Measured properties

Measurements on Pb3TeO4I2 (powder, tetragonal) yield a unit cell of a = 4.09 Å, c = 13.7 Å. Measurements on NdAlO3 (perovskite, cubic or pseudocubic cell) yield a unit cell of a = 3.75 Å. Measurements on Ag2S (acanthite (Ag2S III, monoclinic), 298 K) yield a unit cell of a = 4.23 Å, b = 6.93 Å, c = 7.86 Å. By experiment, one obtains for GdNi2 (Fd-3m, MgCu2 type) a unit cell of a = 7.21 Å.